Values from experiment

CeNi (Cmcm, CrB type) was studied experimentally, and its melting point equals 680 °C.

As measured, Gd3Sc2Ga3O12 (Ia-3d, garnet, Cr,Nd-doped) is found to have a melting point of 1825 °C.

Fe3O4 (magnetite) was studied experimentally, and its melting point equals 1594 °C.

PbSb2S4 (hexagonal, incongruent) was studied experimentally, and its melting point equals 545 °C.

As measured, K2ZrI6 is found to have a melting point of 674 °C.

As measured, LiAlSiO4 (β-eucryptite, incongruent) is found to have a melting point of 1400 °C.

O2PtF6 (with some decomposition, sealed tube) was studied experimentally, and its melting point equals 219 °C.

Ga2PbGeSe6 (orthorhombic, congruent) was studied experimentally, and its melting point equals 720 °C.

As measured, HfBr4 is found to have a melting point of 424.5 °C.

As measured, Al (commercial metal) is found to have a melting point of 655 °C.

Ce(ClO4)3(H2O)9 was studied experimentally, and its melting point equals 107 °C.

ZnS was studied experimentally, and its melting point equals 1775 °C.

As measured, Cu2CdSnS4 (incongruent) is found to have a melting point of 920 °C.

In2Se3 (approximate) was studied experimentally, and its melting point equals 890 °C.

Al2O3 (99.9% purity) was studied experimentally, and its melting point equals 2050 °C.

ZrBr4 was studied experimentally, and its melting point equals 450 °C.

As measured, Cs3Sb2I9 is found to have a melting point of 619 °C.

As measured, Kr (solid, at 549 Torr) is found to have a melting point of -157.21 °C.

As measured, Mg(NO3)2(H2O)6 (monoclinic) is found to have a melting point of 89 °C.

As measured, Na2CO3(H2O)10 (monoclinic) is found to have a melting point of 34 °C.

As measured, LiHg is found to have a melting point of 600 °C.

Mg was studied experimentally, and its melting point equals 657 °C.

HBO2 (γ) was studied experimentally, and its melting point equals 236 °C.

H2SeO4 (hexagonal) was studied experimentally, and its melting point equals 58 °C.